Reported measurements

- KI (at 248 nm, cubic): refractive index (experimental) 2.0548